Experimental results

FeF2 (P42/mnm, rutile, for Fe, 4.2 K) | experimental | hyperfine field 329 kOe
Na5Fe3F14 (γ, 2(a) site, for Fe, 4.2 K) | experimental | hyperfine field 537 kOe
Sm0.8Zr0.2Fe10Si2 (I4/mmm, ThMn12 type, average over Fe sites, nominal composition, for Fe, 298 K) | experimental | hyperfine field 241 kOe
FeCl2(H2O)4 (z component, for Fe) | experimental | hyperfine field 266 kOe
Fe2O3 (powder, haematite, minority phase in mixture, for Fe, 295 K) | experimental | hyperfine field 511 kOe
Bi0.8Nd0.2FeO3 (ceramic, monoclinic, single sextet, for Fe, 298 K) | experimental | hyperfine field 496.94 kOe
Fe2F5(H2O)2 (Fe3+ site, for Fe, 4.2 K) | experimental | hyperfine field 538 kOe
Sm3Fe5O12 (Ia-3d, garnet, dilute 151Eu on Sm sites from 151Sm source, one of three fields, for Eu, 4.2 K) | experimental | hyperfine field 438 kOe
Fe3C (cementite, for Fe, 298 K) | experimental | hyperfine field 208 kOe
Fe0.958C0.042 (martensite, Fe without nn or nnn C, for Fe, 298 K) | experimental | hyperfine field 334 kOe
Y2Fe17 (P63/mmc, Th2Ni17 type, 6c-equivalent site, for Fe, 85 K) | experimental | hyperfine field 350 kOe
Ba7CuFe6F34 (site 2 (4i), for Fe, 4.2 K) | experimental | hyperfine field 405 kOe